Laboratory data

Measurements on Cr2O3 (Cr2O3 type, 298 K) yield a standard entropy of 81.2 J/(mol K).
By experiment, one obtains for MgCl2(H2O)6 (monoclinic, 298 K) a standard entropy of 366.1 J/(mol K).
Measurements on Mg2SiO4 (wadsleyite, 298 K) yield a standard entropy of 87.3 J/(mol K).
By experiment, one obtains for Al(OH)3 (P21/c, gibbsite (hydrargillite), 298 K) a standard entropy of 70.07 J/(mol K).
Measurements on UO2SO4 (298 K) yield a standard entropy of 155 J/(mol K).
Measurements on GaAs (298 K) yield a standard entropy of 62.17 J/(mol K).
Measurements on ZnSiO3 (298 K) yield a standard entropy of 85.8 J/(mol K).
By experiment, one obtains for Fe3O4 (298 K) a standard entropy of 146.5 J/(mol K).
By experiment, one obtains for KClO3 (298 K) a standard entropy of 142.9 J/(mol K).
Measurements on Fe(OH)2 (amorphous) yield a standard entropy of 88 J/(mol K).
Measurements on Cu2TlTe2 (298 K) yield a standard entropy of 249 J/(mol K).
Measurements on Sb (rhombohedral, 298 K) yield a standard entropy of 45.5 J/(mol K).